{"formula": "CaAl2Si2O8 (anorthite, along [010])", "source": "measured", "longitudinal speed of sound [km/s]": 8.6}
{"formula": "Na0.84Ca0.16Al1.16Si2.84O8 (plagioclase, along [010])", "source": "measured", "longitudinal speed of sound [km/s]": 7.9}
{"formula": "Si", "source": "measured", "longitudinal speed of sound [km/s]": 8.5}
{"formula": "Cd (hexagonal, along [100], 293 K)", "source": "measured", "longitudinal speed of sound [km/s]": 3.6}